Laboratory data

When Nd (α, for Nd, 35 to 300 K) is measured, the effective paramagnetic moment is 3.3 μB.